Task: give the experimental result for HfSe3 (P21/m, ZrSe3 type, monoclinic, shortest anion-anion pair, for Se-Se).
Answer: bond length 2.3 Å